Values from experiment

According to lab measurements, Mn0.9Fe0.1Te2 (Pa-3, powder, pyrite, for Fe, 102 K) has a quadrupole splitting of 1.34 mm/s.
In the laboratory, NpC (for Np, 4.2 K) shows a quadrupole splitting of 1.1 mm/s.
In the laboratory, Fe(PO2Cl2)3 (for Fe, 178 K) shows a quadrupole splitting of 0.18 mm/s.
According to lab measurements, Fe3O4 (magnetite, stoichiometric, sextet with 34.4% of area, for Fe, 298 K) has a quadrupole splitting of 0.12 mm/s.
According to lab measurements, FeS2 (Pa-3, powder, pyrite, natural pyrite in hot spring sediment, for Fe, 293 K) has a quadrupole splitting of 0.6 mm/s.
According to lab measurements, MgFe2O4 (Fd-3m, spinel, octahedral B site, magnetic sextet, for Fe, 78 K) has a quadrupole splitting of 0.06 mm/s.
In the laboratory, Ca2Fe1.7Mn0.3Si5O14(OH) (babingtonite, octahedral Fe2+, for Fe, 298 K) shows a quadrupole splitting of 2.44 mm/s.
According to lab measurements, FeO(OH) (akaganéite, second of two doublets, for Fe, 298 K) has a quadrupole splitting of 0.95 mm/s.
In the laboratory, (Fe0.77Al0.23)2O3 (Fe3+, for Fe) shows a quadrupole splitting of 0.2 mm/s.
According to lab measurements, Zn0.99Fe0.01O (P63mc, powder, zincite, as-milled, nominal composition, for Fe, 298 K) has a quadrupole splitting of 0.49 mm/s.
In the laboratory, Mg0.676Fe0.521Al1.773Ti0.018O4 (Fd-3m, spinel, Fe2+, from a fitted continuous distribution of splittings, for Fe, 80 K) shows a quadrupole splitting of 2.8 mm/s.
According to lab measurements, NdFeO3 (Pnma, powder, orthorhombic perovskite, magnetically ordered state, from sextet, for Fe, 77 K) has a quadrupole splitting of 0.101 mm/s.